{"formula": "AlAs (cubic, indirect (X), fit extrapolated to 0 K, 0 K)", "source": "experimental", "band gap [eV]": 2.2}
{"formula": "Bi2Te3 (R-3m, rhombohedral)", "source": "experimental", "band gap [eV]": 0.1}
{"formula": "PbTe (bulk)", "source": "experimental", "band gap [eV]": 0.3}
{"formula": "Li2CoSnS4 (monoclinic)", "source": "experimental", "band gap [eV]": 2.4}
{"formula": "AlP", "source": "experimental", "band gap [eV]": 2.5}
{"formula": "InP (semi-insulating)", "source": "experimental", "band gap [eV]": 1.3}
{"formula": "InN (P63mc, film, 1.2e+18 carriers per cm³, wurtzite, n-type, renormalised gap, Burstein-Moss shift removed, residual strain, spectroscopic ellipsometry)", "source": "experimental", "band gap [eV]": 0.6}
{"formula": "AgCl (indirect, T up to about 10 K, 10 K)", "source": "experimental", "band gap [eV]": 3.2}
{"formula": "As2Te3 (298 K)", "source": "experimental", "band gap [eV]": 1.0}
{"formula": "CdS (hexagonal, 4.2 K)", "source": "experimental", "band gap [eV]": 2.6}
{"formula": "InAs (zinc-blende, 298 K)", "source": "experimental", "band gap [eV]": 0.4}
{"formula": "PbI2 (298 K)", "source": "experimental", "band gap [eV]": 2.3}